Values from experiment

When Gd3Fe5O12 (Ia-3d, garnet, octahedral a2 site, for Fe, 80 K) is measured, the hyperfine field is 54 T.

Researchers measured LiFeSnO4 (approximate, crystal form not distinguished, for Fe, 20 K) and found that its hyperfine field is 55 T.

Researchers measured La2Fe14B (4c site, for Fe, 298 K) and found that its hyperfine field is 26 T.

Researchers measured CdEr2S4 (spinel, slow paramagnetic relaxation, for Er, 5 K) and found that its hyperfine field is 728 T.

When SrFe12O19 (powder, M-type hexagonal ferrite, 2a octahedral site, for Fe, 298 K) is measured, the hyperfine field is 50 T.

Researchers measured FePd (polycrystal, disordered, mean field, as-rolled foil, long-range order parameter 0, for Fe, 298 K) and found that its hyperfine field is 33 T.

Researchers measured Fe2O3 (β, one of two Fe sites, for Fe, 4.2 K) and found that its hyperfine field is 50 T.

When Gd2Fe14B (16k2 site, for Fe, 85 K) is measured, the hyperfine field is 35 T.

Researchers measured Pr2Fe17 (R-3m, Th2Zn17 type, 18f site, second of two inequivalent sextets, for Fe, 85 K) and found that its hyperfine field is 26 T.

When EuTe (antiferromagnetic NSNS spin structure, for Eu) is measured, the hyperfine field is 26 T.

Researchers measured Fe3S4 (greigite, tetrahedral Fe(III) site, for Fe, 300 K) and found that its hyperfine field is 31 T.

Researchers measured La0.34Ca0.66FeO2.67 (octahedral site, for Fe, 295 K) and found that its hyperfine field is 51 T.

When BaFe2As2 (Fmmm, orthorhombic, for Fe, 4.2 K) is measured, the hyperfine field is 5.5 T.

When Fe3Si (Fm-3m, D03, 8c site, 4 Fe and 4 Si nearest neighbours, bulk, approximate, for Fe) is measured, the hyperfine field is 20 T.

Researchers measured FeB (crystalline, for Fe, 298 K) and found that its hyperfine field is 12 T.

Researchers measured SmCo3FeB (6i site, for Fe, 298 K) and found that its hyperfine field is 16 T.

When HfFe2 (Fd-3m, cubic Laves, majority Fe site, intensity ratio 3:1, for Fe, 293 K) is measured, the hyperfine field is 18 T.

Researchers measured Fe0.65Ni0.35 (average field, invar alloy, for Fe, 30 K) and found that its hyperfine field is 31 T.

Researchers measured Fe3O3.995 (powder, magnetite, octahedral Fe2.5+ site, slightly oxygen-deficient, for Fe, 573 K) and found that its hyperfine field is 37 T.

Researchers measured FePSe3 (rhombohedral, for Fe, 77 K) and found that its hyperfine field is 9.6 T.

Researchers measured Fe3O4 (magnetite, octahedral B site, average of Fe(II) and Fe(III), for Fe, 298 K) and found that its hyperfine field is 46 T.

Researchers measured FeO(OH) (Cmcm, lepidocrocite, for Fe, 4.2 K) and found that its hyperfine field is 46 T.

When CeCo12B6 (high-field line, Co in domains, for Co, 4.2 K) is measured, the hyperfine field is 6.1 T.

When Gd2Fe14B (4g site, for Gd, 4.2 K) is measured, the hyperfine field is 28 T.

When SmCo2Fe2B (2c site, for Fe, 298 K) is measured, the hyperfine field is 19 T.

Researchers measured K2FeF5(H2O) (extrapolated to 0 K, for Fe, 0 K) and found that its hyperfine field is 52 T.

Researchers measured FeSO4 (powder, α, for Fe, 4.2 K) and found that its hyperfine field is 21 T.

Researchers measured FeOOH (feroxyhite (δ'), larger-field sextet of two, for Fe, 4.2 K) and found that its hyperfine field is 53 T.

When NiMnSb (F-43m, C1b half-Heusler, for Sb, 300 K) is measured, the hyperfine field is 28 T.

When EuSe (ferromagnetically aligned state, for Eu) is measured, the hyperfine field is 33 T.

When RbMnCl3(H2O)2 (α, internal field at first proton site, below 4.56 K, for H) is measured, the hyperfine field is 0.31 T.

Researchers measured FeGe (monoclinic, FeII site, for Fe, 0 K) and found that its hyperfine field is 9.6 T.